Reported measurements

Experiment gives Au (dilute, for Au) a diffusion prefactor D0 of 0.031 cm²/s.

Experiment gives Nb0.6Ta0.4 (chemical interdiffusion, for Nb, 2273 to 2653 K) a diffusion prefactor D0 of 0.01 cm²/s.

Experiments find that Fe (Im-3m, δ, fully dense, for P, 1643 to 1673 K) has a diffusion prefactor D0 of 2.9 cm²/s.

Experiments find that Cu (for Cu) has a diffusion prefactor D0 of 2.32 cm²/s.

Experiment gives Fe3O4 (polycrystal, composition Fe2.993O4, for Fe, 1023 to 1273 K) a diffusion prefactor D0 of 5.2 cm²/s.

Experiment gives V (Im-3m, bcc, for V) a diffusion prefactor D0 of 0.4 cm²/s.

Experiment gives MgO (for Mg, 1723 to 2673 K) a diffusion prefactor D0 of 0.000419 cm²/s.

Experiment gives Na4Al3Si3O12Cl (sodalite, for Na, 853 to 948 K) a diffusion prefactor D0 of 6.6 cm²/s.